Measured properties

As measured, K2Sn2S5 (monoclinic) is found to have a monoclinic angle β of 108.43 °.
As measured, Na3In(PO4)2 (α (low-temperature, monoclinic)) is found to have a monoclinic angle β of 143.36 °.
As measured, IrP2 (RhSb2 type) is found to have a monoclinic angle β of 111.6 °.
Gd2Mo3O12 (powder, monoclinic) was studied experimentally, and its monoclinic angle β equals 109.31 °.
Mg2CO3(OH)2(H2O)3 (artinite) was studied experimentally, and its monoclinic angle β equals 99.1 °.
Li2BeSiO4 (liberite) was studied experimentally, and its monoclinic angle β equals 90.3 °.
Na5AgGe2S7 (monoclinic) was studied experimentally, and its monoclinic angle β equals 104.31 °.
Tl2Ge2S5 (monoclinic) was studied experimentally, and its monoclinic angle β equals 106.98 °.
As measured, MnSO4(H2O) (szmikite) is found to have a monoclinic angle β of 115.85 °.
As measured, Na2CdGe2S6 (monoclinic) is found to have a monoclinic angle β of 98.869 °.
SrIrO3 (powder, 6H) was studied experimentally, and its monoclinic angle β equals 93.202 °.
As measured, Pu (β, monoclinic, I2/m cell setting, 463 K) is found to have a monoclinic angle β of 92.13 °.